Laboratory data

- Tl0.5Bi0.15Sr2Ca0.85Cr0.15Cu2O7 (film, 1212, epitaxial on LaAlO3, approximate Tl and Bi content): unit cell (experimental) a = 3.82 Å
- YPO4 (I41/amd, H0_3 type): unit cell (experimental) a = 6.88 Å
- Sr(NO3)2 (pyrite-like): unit cell (experimental) a = 7.81 Å
- Na (Im-3m, bcc): unit cell (experimental) a = 4.225 Å
- Si3N4 (P63, β, along c): unit cell (experimental) c = 2.902 Å
- NaNO3 (nitratine): unit cell (experimental) a = 5.07 Å, c = 16.81 Å
- HoPdSn (TiNiSi type): unit cell (experimental) a = 7.117 Å, b = 4.581 Å, c = 7.884 Å
- AlPS4 (β, orthorhombic): unit cell (experimental) a = 5.61 Å